Values from experiment

Researchers measured CoSeO3(H2O)2 (monoclinic, P21/n setting) and found that its unit cell is a = 6.51 Å, b = 8.82 Å, c = 7.64 Å.
When Nd2CuO4 (I4/mmm, tetragonal) is measured, the unit cell is a = 3.94 Å.
When Bi2Sr2CuO6 (monoclinic, C2/m or Cm (non-superconducting B phase)) is measured, the unit cell is a = 24.47 Å, b = 5.42 Å, c = 21.96 Å.
When Ni2MnSn (Fm-3m, D0_3) is measured, the unit cell is a = 6.06 Å.